Cu (polycrystal, cold-rolled, 293 to 673 K) by measurement -> linear thermal expansion coefficient 18.1 10⁻⁶/K
Al0.2Ga0.8PO4 (F-43m, powder, high-cristobalite, above the low-high cristobalite transition) by measurement -> linear thermal expansion coefficient 6.4 10⁻⁶/K